{"formula": "ZrO2 (film, gate dielectric)", "source": "measured", "static permittivity": 23}
{"formula": "TeO2 (amorphous, vitreous, 292 K)", "source": "measured", "static permittivity": 20}
{"formula": "SiO2 (amorphous, fused silica)", "source": "measured", "static permittivity": 3.8}
{"formula": "Ba5TbTi3V7O30 (at 1 kHz, 298 K)", "source": "measured", "static permittivity": 671}
{"formula": "C (Fd-3m, diamond, 300 K)", "source": "measured", "static permittivity": 5.6}
{"formula": "TiO2 (ceramic)", "source": "measured", "static permittivity": 96}
{"formula": "BaZnF4 (MHz region, along c)", "source": "measured", "static permittivity": 10}
{"formula": "RbCl (Fm-3m, NaCl structure, 200 K)", "source": "measured", "static permittivity": 4.8}
{"formula": "(Mg0.95La0.05)2Al4Si5O18.05 (ceramic, at microwave frequency)", "source": "measured", "static permittivity": 6.7}
{"formula": "NH4H2PO4 (constant stress, along c)", "source": "measured", "static permittivity": 15}
{"formula": "Ag0.95Li0.05Nb0.95Ta0.05O3 (ceramic)", "source": "measured", "static permittivity": 252}
{"formula": "LiBr (Fm-3m, NaCl structure, 75 K)", "source": "measured", "static permittivity": 12}
{"formula": "P (red, at 0.1 MHz)", "source": "measured", "static permittivity": 6.4}
{"formula": "NH4H2AsO4 (tetragonal, in the basal plane, 298 K)", "source": "measured", "static permittivity": 75}
{"formula": "Na0.5Bi4.5Ti4O15 (ceramic, bismuth layer-structured, 298 K)", "source": "measured", "static permittivity": 140}
{"formula": "Ba0.9Bi0.1Ni0.05Sn0.05Ti0.9O3 (ceramic)", "source": "measured", "static permittivity": 1840}
{"formula": "NaCN (at 100 kHz, 293 K)", "source": "measured", "static permittivity": 7.5}
{"formula": "Sb2S3 (along c)", "source": "measured", "static permittivity": 180}
{"formula": "Ba0.85Ca0.15Zr0.1Ti0.9O3 (ceramic)", "source": "measured", "static permittivity": 3060}
{"formula": "BaSO4 (barite, radio frequency, nine natural samples, along b)", "source": "measured", "static permittivity": 12}
{"formula": "CaTiO3 (ceramic, typical technical ceramic)", "source": "measured", "static permittivity": 140}
{"formula": "Pb0.45Ca0.55(Fe0.5Nb0.5)0.95Sn0.05O3 (ceramic, microwave frequency)", "source": "measured", "static permittivity": 86}
{"formula": "BN (P63/mmc, hexagonal, in the basal plane)", "source": "measured", "static permittivity": 7}
{"formula": "BeO (ceramic, 97% BeO)", "source": "measured", "static permittivity": 6.9}
{"formula": "Ba4(La0.1Sm0.7Bi0.2)9.333Ti18O54 (ceramic, at microwave (GHz) frequency)", "source": "measured", "static permittivity": 117}
{"formula": "KH2PO4 (low frequency, unclamped, in the basal plane)", "source": "measured", "static permittivity": 42}
{"formula": "RbCl", "source": "measured", "static permittivity": 5.2}
{"formula": "LiNbO3 (R3c, congruent composition, constant stress (unclamped), in the basal plane)", "source": "measured", "static permittivity": 84}
{"formula": "LiTaO3 (constant strain (clamped), along c, 298 K)", "source": "measured", "static permittivity": 43}
{"formula": "ZrO2 (ceramic)", "source": "measured", "static permittivity": 18}
{"formula": "CaNb2O6 (ceramic, at microwave frequencies)", "source": "measured", "static permittivity": 17}
{"formula": "(Mg0.95Co0.05)2TiO4 (Fd-3m, ceramic, spinel, at microwave frequency)", "source": "measured", "static permittivity": 16}